Reported measurements

Q: What refractive index has been measured for NaLiZrSi6O15 (Cmce, at 589 nm, zektzerite, least principal value)?
A: 1.582.

Q: What refractive index has been measured for Ca3Fe2(SiO4)3 (Ia-3d, at 589 nm, andradite garnet, natural gem)?
A: 1.875.

Q: What refractive index has been measured for BiVO4 (at 671 nm, pucherite, least principal value)?
A: 2.41.

Task: give the experimental result for Mg2SiO4 (Pnma, at 589 nm, forsterite, natural crystal, greatest principal value).
Answer: refractive index 1.6698

Task: give the experimental result for LiYF4 (I41/a, at 639.5 nm, scheelite, along c, 300 K).
Answer: refractive index 1.475

Task: give the experimental result for Si (mid-infrared).
Answer: refractive index 3.42

Task: give the experimental result for Mg(UO2)2(AsO4)2(H2O)8 (P4/n, at 589 nm, meta-novacekite, in the basal plane).
Answer: refractive index 1.632

Task: give the experimental result for MnSiF6(H2O)6 (at 589 nm, hexagonal, in the basal plane).
Answer: refractive index 1.357

Q: What refractive index has been measured for SiC (at 589 nm, moissanite, hexagonal, in the basal plane)?
A: 2.65.

Q: What refractive index has been measured for SiO2 (amorphous, at 589.3 nm, vitreous silica)?
A: 1.46.

Task: give the experimental result for CaF2 (Fm-3m, at 200 nm, fluorite, read from a plotted curve).
Answer: refractive index 1.496

Q: What refractive index has been measured for CuSO4(H2O)5 (at 589 nm, middle principal value)?
A: 1.5368.

Q: What refractive index has been measured for Al2O3 (R-3c, at 589 nm, corundum, natural blue sapphire, Burma, in the basal plane)?
A: 1.77.

Q: What refractive index has been measured for K2SO4 (at 589 nm, greatest principal value)?
A: 1.4973.

Task: give the experimental result for ZnBr2 (at 589 nm).
Answer: refractive index 1.818

Q: What refractive index has been measured for BaCa12(SiO4)4(PO4)2F2O (at 589 nm, ariegilatite, along c)?
A: 1.647.

Q: What refractive index has been measured for Mg3Al2Si3O12 (Ia-3d, at 589 nm, pyrope garnet)?
A: 1.72.

Q: What refractive index has been measured for RbH2PO4 (at 624.5 nm, in the basal plane)?
A: 1.5056.

Q: What refractive index has been measured for Sr0.5Ba0.5Nb2O6 (P4bm, tetragonal tungsten bronze, along c)?
A: 2.2734.

Q: What refractive index has been measured for PbTe (at 1550 nm)?
A: 6.25.

Task: give the experimental result for Nd0.05Gd0.95Al3(BO3)4 (at 589.3 nm, along c, 376 K).
Answer: refractive index 1.702

Q: What refractive index has been measured for Na4P2O7(H2O)10 (at 671 nm, monoclinic, least principal value)?
A: 1.447.

Task: give the experimental result for RbH2PO4 (at 650 nm, along c).
Answer: refractive index 1.4767

Task: give the experimental result for P (white, cubic).
Answer: refractive index 2.1463